Values from experiment

formula	Schottky barrier for electrons (experimental) [eV]
GaSb (vacuum cleaved, with Au, 77 K)	0.75